Task: give the experimental result for SiO0.86N0.24 (film, at 248 nm).
Answer: refractive index 1.8948